Experimental results

composition	activation energy of diffusion (measured) [kJ/mol]
Ti (α, for Co, in the basal plane, 871 to 1135 K)	114.1
NiO (Fm-3m, rock salt, for Ni)	254
InSb (for Sn, 570 to 770 K)	62.7
Ge (for B, 1000 to 1200 K)	444